Values from experiment

Researchers measured ZrO2 (cotunnite) and found that its bulk modulus is 332 GPa.
Researchers measured Pd64Fe16P20 (amorphous, 298 K) and found that its bulk modulus is 162 GPa.
When Ag3AsS3 (R3c, proustite, adiabatic, 298 K) is measured, the bulk modulus is 36.8 GPa.
When SiC (ceramic, sintered, 293 K) is measured, the bulk modulus is 203 GPa.